Values from experiment

As measured, Co(NH3)6Cl2 (J1_1 type) is found to have a unit cell of a = 10.12 Å.
As measured, W (Im-3m, bcc, 298 K) is found to have a unit cell of a = 3.158 Å.